Laboratory data

When B4C (ceramic, 773 K) is measured, the thermal conductivity is 21 W/(m K).
Researchers measured MgAl2O4 (Fd-3m, spinel, 1273 K) and found that its thermal conductivity is 5.82 W/(m K).
Researchers measured Al (fcc, 298 K) and found that its thermal conductivity is 247 W/(m K).
Researchers measured NbBe12 (1033 K) and found that its thermal conductivity is 30.3 W/(m K).